Experimental results

Task: give the experimental result for CuSO4(H2O)5 (chalcanthite).
Answer: density 2.3 g/cm³

Q: What density has been measured for Dy (given as specific gravity)?
A: 8.6 g/cm³.

Q: What density has been measured for Sn (α (gray tin, diamond cubic))?
A: 5.8 g/cm³.

Task: give the experimental result for NaCaAlF6(H2O) (P21/c, thomsenolite).
Answer: density 3 g/cm³

Task: give the experimental result for U2N3 (body-centred cubic, theoretical (X-ray) density).
Answer: density 11 g/cm³

Task: give the experimental result for Y3Al5O12.
Answer: density 4.5 g/cm³

Task: give the experimental result for CaCO3 (aragonite, specific gravity of mineral).
Answer: density 3 g/cm³

Q: What density has been measured for Ca2Cu(B(OH)4)2(OH)4 (P-1, henmilite, calculated from X-ray cell)?
A: 2.5 g/cm³.